| Material | Forbidden gap (eV) |
|---|---|
| ReSi | 0 |
| ReSi1.75 | 0.15 |
| W3Re | 0 |
| Re3B | 0 |
| Ta2Re3 | 0 |
| Re2Sc | 0 |